- CaCl2 (298.15 K): heat capacity (measured) 72.858 J/(mol K)
- Sr (Fm-3m, α (A1), 298 K): heat capacity (measured) 25.15 J/(mol K)
- Cs (bcc, 298 K): heat capacity (measured) 31.8 J/(mol K)
- MgSiO3 (300 K): heat capacity (measured) 82.25 J/(mol K)